Reported measurements

Measurements on Cu0.9837Cr0.0163 (Fm-3m, fcc A1, metastable supersaturated solid solution) yield a unit cell of a = 3.62 Å.

By experiment, one obtains for S4N4(SbCl6)2 a unit cell of a = 12.775 Å, b = 12.543 Å, c = 13.55 Å.

By experiment, one obtains for CdHo4S7 (Y5S7 type) a unit cell of a = 12.75 Å.

Measurements on Ta5Si3 (P63/mcm, Mn5Si3 type) yield a unit cell of a = 7.459 Å, c = 5.215 Å.

By experiment, one obtains for PtSn4 (D1c) a unit cell of a = 6.38 Å, b = 6.41 Å, c = 11.33 Å.

Measurements on RbHg11 (Pm-3m, BaHg11 type) yield a unit cell of a = 9.707 Å.

Measurements on SnP2O7 (K6_1 type) yield a unit cell of a = 7.98 Å.

By experiment, one obtains for NiPo (P63/mmc, NiAs type, 298 K) a unit cell of a = 3.95 Å, c = 5.68 Å.